Al2(UO2)3(PO4)2(OH)6(H2O)10 (phuralumite, monoclinic) | lab-measured | unit cell b = 20.79 Å
Ti2Be17 (P63/mmc, β, Th2Ni17 type) | lab-measured | unit cell c = 7.26 Å
CuI (F-43m, zincblende, 298 K) | lab-measured | unit cell a = 6.05 Å
Sr2FeO3.11F0.89 (I4/mmm, K2NiF4 type) | lab-measured | unit cell a = 3.86 Å, c = 13.1 Å
ZrCr2 (Fd-3m, C15) | lab-measured | unit cell a = 7.2 Å
Ho3Co0.5SnS7 (hexagonal) | lab-measured | unit cell a = 9.58 Å, c = 6.19 Å
CaAl18(PO4)12(OH)20(H2O)28 (matulaite) | lab-measured | unit cell a = 20.4 Å, b = 16.7 Å, c = 10.6 Å
Al6Si2O13 (mullite (3:2), orthorhombic) | lab-measured | unit cell a = 7.56 Å, b = 7.69 Å, c = 2.88 Å
NaBaPO4 (NaBaPO4 type) | lab-measured | unit cell a = 9.78 Å, c = 8.29 Å
(Hg2)2O(NO3)2(HNO3) (Aba2 setting) | lab-measured | unit cell a = 11.22 Å, b = 20.18 Å, c = 9.35 Å
Fe(NH3)6I2 (Fm-3m, K2PtCl6 type) | lab-measured | unit cell a = 10.97 Å
Gd6ZrO11 (rhombohedral) | lab-measured | unit cell a = 10.03 Å, c = 18.81 Å
CuCl2 | lab-measured | unit cell a = 6.81 Å, b = 3.3 Å
PdSi (MnP type (B31), Pbnm setting) | lab-measured | unit cell a = 6.13 Å, b = 5.6 Å, c = 3.38 Å
LiNbO3 (film, strained film on c-plane sapphire, grown at 640 C, uncertainty 0.06 A, 298 K) | lab-measured | unit cell a = 5.2 Å
Al4CoZr (hexagonal) | lab-measured | unit cell a = 7.26 Å, c = 9.09 Å
NdNi4B (P6/mmm, 298 K) | lab-measured | unit cell c = 6.94 Å
Li3Sb (β, cF16) | lab-measured | unit cell a = 6.57 Å
TiO2 (I41/amd, anatase) | lab-measured | unit cell a = 3.78 Å, c = 9.49 Å
Sr3.98Ba6.00Eu0.02(PO4)6Cl2 (P63/m, apatite) | lab-measured | unit cell a = 10.07 Å, c = 7.46 Å
Mg1.2Fe1.7Sb0.1O4 (Fd-3m, polycrystal, spinel) | lab-measured | unit cell a = 8.41 Å
B13P2 (R-3m, B4C type, rhombohedral, hexagonal axes) | lab-measured | unit cell a = 5.98 Å, c = 11.85 Å
DyCo2.5Ga0.5 (P63/mmc, CeNi3 type) | lab-measured | unit cell a = 5.07 Å, c = 16.33 Å
GaFe2Ge (P6/mmm, CoSn type) | lab-measured | unit cell a = 5.01 Å, c = 4.04 Å